formula & method & thermal conductivity [W/(m K)] \\
\hline
Al (rounded value) & experiment & 240 \\
Nb3Sn (superconducting state, 4.2 K) & experiment & 0.04 \\
Au (fcc, 298 K) & experiment & 317 \\
BaSO4 (barite, along b, 298 K) & experiment & 1.7 \\
SnSe (polycrystal, 4.5e+20 carriers per cm³, n-type, 3% Sb-doped, sintered nanostructured, 823 K) & experiment & 0.2 \\
C (diamond, type IIb, 400 K) & experiment & 962 \\
C (amorphous, 573 K) & experiment & 2.2 \\
Zr (600 K) & experiment & 19 \\
Ni (200 K) & experiment & 105 \\
Al2O3 (sapphire) & experiment & 35.1 \\
Zn (373 K) & experiment & 112 \\
Ir (solid at the melting point, 2719 K) & experiment & 95 \\
SiO2 (amorphous, vitreous silica, approximate, 273 K) & experiment & 1.3 \\
SrLaAlO4 (Yb-doped laser crystal) & experiment & 6.1 \\
Ta & experiment & 56.1 \\
Al6Si2O13 (ceramic, 773 K) & experiment & 4.5 \\
CaF2 (83 K) & experiment & 39 \\
SiO2 (amorphous, fused silica, KV grade quartz glass standard, 295 K) & experiment & 1.335 \\
Cu (electrolytic copper, 293 K) & experiment & 394 \\
Ta (373 K) & experiment & 64 \\
C (pyrolytic graphite, along c, 300 K) & experiment & 5.7 \\
HgI2 (along [100], 298 K) & experiment & 0.408 \\
Ag (473 K) & experiment & 417 \\
Al (standard conditions) & experiment & 220 \\